Reported measurements

compound, source, optical gap [eV]
"PbS (from absorption threshold wavelength, 295 K)", lab-measured, 0.4
"Si0.56Ge0.44 (amorphous, film, hydrogenated alloy)", lab-measured, 1.5
"Pb4S3I2 (orthorhombic, indirect transition; high-pressure phase, quenched)", lab-measured, 1.6
"GaN (P63mc, wurtzite, 300 K)", lab-measured, 3.3
"Zn4In2S7 (powder, hexagonal, Kubelka-Munk, exponent 1/2 plot; nanosheet microspheres, diffuse reflectance)", lab-measured, 2.8
"Se77Te20Bi3 (amorphous, film, Tauc plot, 298 K)", lab-measured, 1.2
"In2O3 (film, direct allowed, 74.3 nm thick, O2 pressure 9E-5 mbar, annealed at 400 C, Tauc plot)", lab-measured, 3.6
"AgBr (powder, solvothermal powder)", lab-measured, 2.4